Task: give the experimental result for Ni3Si (load 0.2 N, 293 K).
Answer: microindentation hardness 4 GPa

Task: give the experimental result for Fe2B (1 N load, 298 K).
Answer: microindentation hardness 17.7 GPa

Q: What microindentation hardness has been measured for CdGeP2?
A: 5.65 GPa.

Q: What microindentation hardness has been measured for AlAs?
A: 5 GPa.

Task: give the experimental result for Mn3O4 (hausmannite, load 0.98 N).
Answer: microindentation hardness 4.2072 GPa

Q: What microindentation hardness has been measured for FeO (1273 K)?
A: 0.09807 GPa.

Task: give the experimental result for Nb2Al (298 K).
Answer: microindentation hardness 10.2 GPa

Task: give the experimental result for CdSiAs2 (chalcopyrite).
Answer: microindentation hardness 6.85 GPa

Task: give the experimental result for TiO2 (P42/mnm, rutile, load 0.98 N).
Answer: microindentation hardness 6.0019 GPa

Task: give the experimental result for WB2 (load 0.3 N, 298 K).
Answer: microindentation hardness 26.1 GPa

Task: give the experimental result for Y3Al5O12 (Ia-3d, ceramic, garnet, load 2 N, fine-grained, near full density).
Answer: microindentation hardness 18 GPa

Task: give the experimental result for Al6Si2O13 (mullite, 1273 K).
Answer: microindentation hardness 10 GPa

Q: What microindentation hardness has been measured for EuB6 (1 N load, 298 K)?
A: 18 GPa.

Task: give the experimental result for Hf0.2Zr0.2Ta0.2Nb0.2Ti0.2C (ceramic, load 1.96 N, 95.3% dense).
Answer: microindentation hardness 21.6 GPa

Q: What microindentation hardness has been measured for InAs?
A: 3.84 GPa.

Task: give the experimental result for ZnGeAs2.
Answer: microindentation hardness 6.867 GPa